In the laboratory, KAlSi2O6 (leucite, 298 K) shows a formation enthalpy of -3010 kJ/mol.
According to lab measurements, KHF2 (298.15 K) has a formation enthalpy of -928 kJ/mol.
In the laboratory, LiClO3 (298 K) shows a formation enthalpy of -369 kJ/mol.
In the laboratory, FeO (298 K) shows a formation enthalpy of -260 kJ/mol.
In the laboratory, Li2HfO3 (monoclinic, 298 K) shows a formation enthalpy of -1770 kJ/mol.
In the laboratory, Li2S (298 K) shows a formation enthalpy of -447 kJ/mol.
In the laboratory, Ag2S (acanthite, 298 K) shows a formation enthalpy of -33 kJ/mol.
According to lab measurements, NH4HS (tetragonal, 298 K) has a formation enthalpy of -158 kJ/mol.